Experimental results

formula	Schottky barrier for holes (experimental) [eV]
Si (p-type Si, not corrected for image force, with Tb)	0.65
SiC (P63mc, 4H, p-type, with Au, 573 K)	1.05
GaAs (p-type, with Mg)	0.55
SiC (P63mc, 6H, p-type, ideality factor 1.51, with Au, 300 K)	1.18
Si ((111) face, p-type, with Ti)	0.61
SiC (P63mc, (0001) face, 4H, annealed at 300 C, with Ti)	2.07
Si ((100) face, p-type Si, no Al implant, with NiSi)	0.4
C (Fd-3m, diamond, chemically cleaned surface, with Al)	2
GaAs (p-type, after heat-induced Zn penetration of native oxide, with Zn)	0.35
Si (with PtSi)	0.26
SiC ((0001) face, 6H, p-type, not corrected for image-force lowering, with Cu)	1.6
C (diamond, oxidised surface, boron-doped, with Pt)	2
SiC (P63mc, 4H, graphite multilayer contact, solid state graphitization, with C)	2.7
Si (with Cr, 300 K)	0.5
Si ((111) face, p-type, with Mg)	0.56
Si (p-type Si, approximate value, with PtSi)	0.2